Values from experiment

Experiment gives AuIn2 a Debye temperature of 187 K.
Experiments find that Be (P63/mmc, hcp, calorimetric) has a Debye temperature of 920 K.
Experiment gives Cu (average over temperature range, calorimetric) a Debye temperature of 315 K.
Experiment gives LiF (calorimetric) a Debye temperature of 680 K.
Experiment gives Gd (from heat capacity near T = half theta, calorimetric) a Debye temperature of 160 K.
Experiment gives TlCl (diffraction) a Debye temperature of 101 K.
Experiment gives Sn (tetragonal, at T about half the Debye temperature, calorimetric) a Debye temperature of 140 K.
Experiments find that Au (Debye curve fitted at T near the Debye temperature, calorimetric) has a Debye temperature of 180 K.
Experiment gives Ni (low-temperature limit, calorimetric) a Debye temperature of 450 K.
Experiment gives Ba8Ag6Ge40 (type-I clathrate, diffraction) a Debye temperature of 240 K.
Experiments find that PbSe (average over 20-260 K, calorimetric) has a Debye temperature of 160 K.
Experiments find that Os (P63/mmc, hcp, diffraction) has a Debye temperature of 443 K.